Laboratory data

formula, source, unit cell
Na3AlP2, lab-measured, "a = 6.77 Å, b = 13.19 Å, c = 6.08 Å"
CoS2 (pyrite), lab-measured, a = 5.54 Å
"K3Bi (P63/mmc, Na3As type, low-temperature phase, below 673 K)", lab-measured, c = 10.93 Å
MoO3 (α), lab-measured, "a = 3.97 Å, b = 13.85 Å, c = 3.7 Å"
"ThCdO3 (distorted perovskite, pseudocubic cell)", lab-measured, a = 8.74 Å
"RbBr (Fm-3m, NaCl structure)", lab-measured, a = 6.85 Å
CsCd4Ga5Se12 (hexagonal), lab-measured, "a = 14.4 Å, c = 9.79 Å"
"ZrI4 (I4, β, tetragonal)", lab-measured, "a = 8.34 Å, c = 23.61 Å"
"In2Zn4O7 (P63/mmc, (1,4)-type)", lab-measured, "a = 3.34 Å, c = 33.52 Å"
"PrNiO3 (orthorhombic, Pbnm setting)", lab-measured, "a = 5.42 Å, b = 5.38 Å, c = 7.62 Å"
"La5Sb3 (P63/mcm, D8_8)", lab-measured, "a = 9.42 Å, c = 6.62 Å"
"C (P63/mmc, graphite, hexagonal, 292 K)", lab-measured, "a = 2.46 Å, c = 6.7 Å"